compound & method & Néel temperature [K] \\
\hline
MnSeO4 (Cmcm, α, NiSO4 type) & experiment & 20.5 \\
Li2VOGeO4 & experiment & 2.1 \\
CoF2 (P42/mnm, rutile) & experiment & 40 \\
Ca2RuO4 (layered perovskite) & experiment & 110 \\
CrSe (quenched) & experiment & 280 \\
MnS2 (Pa-3) & experiment & 48 \\
CuCl2(H2O)2 & experiment & 4.33 \\
TbNi2B2C (polycrystal, approximate; 1% 57Fe on Ni site) & experiment & 15 \\